Si (X minimum, transverse) by measurement -> electron mass 0.19 m_e